## HgI2 (α (red, tetragonal), 298.15 K)
Lab-measured results
standard entropy: 180 J/(mol K)

## PbO
Lab-measured results
standard entropy: 68.6 J/(mol K)

## Ag2Se (α, second law, from vapour pressures at 1070-1170 K, 298 K)
Lab-measured results
standard entropy: 153.1 J/(mol K)

## Sb2O3 (298 K)
Lab-measured results
standard entropy: 123.1 J/(mol K)

## CaF2 (298 K)
Lab-measured results
standard entropy: 68.5 J/(mol K)

## As (298 K)
Lab-measured results
standard entropy: 35.69 J/(mol K)

## Mg(OH)2 (crystalline, 298 K)
Lab-measured results
standard entropy: 63.15 J/(mol K)

## Fe(OH)3 (298 K)
Lab-measured results
standard entropy: 104.6 J/(mol K)

## AlI3 (hexagonal, 298.15 K)
Lab-measured results
standard entropy: 190 J/(mol K)

## AgI (298.15 K)
Lab-measured results
standard entropy: 114.44 J/(mol K)

## CuCl (nantokite, 298 K)
Lab-measured results
standard entropy: 86.2 J/(mol K)

## FeS (troilite, 298 K)
Lab-measured results
standard entropy: 60.29 J/(mol K)

## YN (cubic, 298 K)
Lab-measured results
standard entropy: 37.7 J/(mol K)

## CrS (C2/c, monoclinic, 298 K)
Lab-measured results
standard entropy: 64.02 J/(mol K)

## LiAl (298 K)
Lab-measured results
standard entropy: 46.9 J/(mol K)

## Ti3O5 (α, 298 K)
Lab-measured results
standard entropy: 129.43 J/(mol K)

## ThS2 (orthorhombic, 298 K)
Lab-measured results
standard entropy: 96.2 J/(mol K)

## P4S7 (P21/c, 298 K)
Lab-measured results
standard entropy: 307.5 J/(mol K)

## Al2SiO5 (kyanite, 298 K)
Lab-measured results
standard entropy: 82.3 J/(mol K)

## NiCr2O4 (cubic, 298 K)
Lab-measured results
standard entropy: 129.7 J/(mol K)

## U3O8 (orthorhombic, 298 K)
Lab-measured results
standard entropy: 282.5 J/(mol K)

## KHF2 (298 K)
Lab-measured results
standard entropy: 104.3 J/(mol K)

## Se (crystalline, 298.15 K)
Lab-measured results
standard entropy: 41.26 J/(mol K)

## Mg(ClO4)2(H2O)6 (298 K)
Lab-measured results
standard entropy: 520.1 J/(mol K)

## MgO (Fm-3m, periclase, 298.15 K)
Lab-measured results
standard entropy: 26.951 J/(mol K)

## KF (cubic, 298 K)
Lab-measured results
standard entropy: 66.5 J/(mol K)

## La (α, 298 K)
Lab-measured results
standard entropy: 56.902 J/(mol K)

## CaFeSi2O6 (hedenbergite, 298 K)
Lab-measured results
standard entropy: 174.2 J/(mol K)

## CeC2 (tetragonal, 298 K)
Lab-measured results
standard entropy: 90 J/(mol K)

## LiNO2 (298 K)
Lab-measured results
standard entropy: 96 J/(mol K)

## Fe3O4 (magnetite, 298.15 K)
Lab-measured results
standard entropy: 146.4 J/(mol K)

## CdTe (298 K)
Lab-measured results
standard entropy: 94.5 J/(mol K)